Measured properties

[measured] TiO2 (I41/amd, anatase, 298 K): standard entropy = 49.9 J/(mol K)
[measured] PtS (cooperite, 298.15 K): standard entropy = 55.1 J/(mol K)
[measured] CsIO3 (298 K): standard entropy = 167 J/(mol K)
[measured] Al(OH)3 (monoclinic, 298.15 K): standard entropy = 70 J/(mol K)
[measured] PbO2 (tetragonal): standard entropy = 72 J/(mol K)
[measured] Cr7C3 (298 K): standard entropy = 201.1 J/(mol K)
[measured] Ta5Si3 (298 K): standard entropy = 280.9 J/(mol K)
[measured] Ag8Tl2S5 (298 K): standard entropy = 620.9 J/(mol K)
[measured] Cu2GeSe3 (298 K): standard entropy = 223.4 J/(mol K)
[measured] Mn3O4 (298 K): standard entropy = 154.91 J/(mol K)
[measured] CsI (298 K): standard entropy = 123 J/(mol K)
[measured] BaO (Fm-3m, 298.15 K): standard entropy = 72 J/(mol K)